Experimental results

LiTaO3 (R3c, approximate) | lab-measured | ferroelectric Curie temperature 620 °C
Ba0.85Ca0.15Ti0.9Zr0.1O3 (ceramic, R-T phase boundary) | lab-measured | ferroelectric Curie temperature 90 °C